According to lab measurements, La0.3Sr2.7CoFeO6.378 (I4/mmm, powder, Ruddlesden-Popper n=2, pO2 = 0.1 atm, 967 K) has a unit cell of a = 3.912 Å, c = 20.409 Å.
According to lab measurements, BaNpO3 (Pm-3m, cubic perovskite) has a unit cell of a = 4.357 Å.